- Cs6Sn2Te6 (monoclinic, 223 K): unit cell (lab-measured) a = 17.46 Å, b = 14.33 Å, c = 10.25 Å
- NaTaO3 (orthorhombic, Pbnm setting): unit cell (lab-measured) a = 5.477 Å, b = 5.521 Å, c = 7.789 Å